Values from experiment

- FeF2 (P42/mnm, rutile, mean over the MX6 octahedron, for Fe-F): bond length (measured) 2.1 Å
- Ni (amorphous, film, first peak of W(r), for Ni-Ni, 77 K): bond length (measured) 2.5 Å
- Eu2O3 (cubic, Mn2O3 type, for Eu-O): bond length (measured) 2.3 Å
- AlF3 (for Al-F): bond length (measured) 1.8 Å
- XeF2WOF4 (shorter of two Xe-F bonds, for Xe-F): bond length (measured) 1.9 Å
- NdSb (Fm-3m, NaCl type (B1), for Nd-Sb): bond length (measured) 3.1 Å
- Cr3GeN (P-421m, tetragonal, for Cr-N): bond length (measured) 1.9 Å
- YbFeO3 (Pnma, shortest rare earth-O distance, for Yb-O): bond length (measured) 2.2 Å
- Na6FeAl4Si8O26 (C2/m, naujakasite, mean over the all-Si tetrahedral site, for Si-O): bond length (measured) 1.6 Å
- ZrS2 (CdX2 type (layered), for Zr-S): bond length (measured) 2.6 Å
- K3Na(CrO4)2 (P-3m1, for Na-O): bond length (measured) 2.4 Å
- Ca5(PO4)3OH (P63/m, hydroxyapatite, mean over PO4 tetrahedron, for P-O): bond length (measured) 1.5 Å
- BiIn (P4/nmm, powder, PbO type, for Bi-In): bond length (measured) 3.1 Å
- ZnTe (for Zn-Te): bond length (measured) 2.6 Å
- W5Si3 (I4/mcm, W5Si3 type, tI32, for W-W): bond length (measured) 2.5 Å
- PtCoO2 (HNaF2 (CuFeO2) type, metal-metal distance to 6 equatorial Pt, not the shorter Pt-O bond, for Pt-Pt): bond length (measured) 2.8 Å
- EuErCuTe3 (Cmcm, KZrCuS3 type, Cu-Te2, shortest, for Cu-Te): bond length (measured) 2.6 Å
- KH2PO4 (for P-O, 298 K): bond length (measured) 1.5 Å
- USiO4 (coffinite, shorter of two U-O distances, for U-O): bond length (measured) 2.3 Å
- AlAs (four-coordinate structure, for Al-As): bond length (measured) 2.5 Å
- La6.16Sr1.84Cu7.66O20 (P4/mbm, shortest, Cu2-O4, for Cu-O): bond length (measured) 1.9 Å
- Tl2Ba2CaCu2O8 (2212, Ca site partly Tl-substituted, for Ca-O, 296 K): bond length (measured) 2.5 Å
- KH2PO4 (Fdd2, low-temperature orthorhombic, P-O(H) to hydroxyl oxygen, for P-O, 77 K): bond length (measured) 1.6 Å
- Nd2(SO4)3(H2O)5 (C2/c, monoclinic C2/c, mean distance to sulfate oxygens, for Nd-O): bond length (measured) 2.5 Å
- ZnCe (Pm-3m, CsCl type, for Zn-Ce): bond length (measured) 3.2 Å
- PtSb2 (for Pt-Sb): bond length (measured) 2.7 Å
- ZnSe (F-43m, zincblende, derived from measured lattice constant, for Zn-Se): bond length (measured) 2.5 Å
- BaS2O3(H2O) (for S-S): bond length (measured) 2 Å
- Cr2O3 (R-3c, corundum, longer of two Cr-O distances, for Cr-O): bond length (measured) 2 Å
- ScBO3 (R-3c, calcite, for B-O): bond length (measured) 1.4 Å
- Am (Fm-3m, β, fcc, for Am-Am): bond length (measured) 3.5 Å
- Co9S8 (cF68, tetrahedral Co(2) to S(1), for Co-S): bond length (measured) 2.1 Å